Consider Cu2CeSe3, which has a band gap of 0.22 eV. CeSb is a metal ($E_g$ = 0 eV).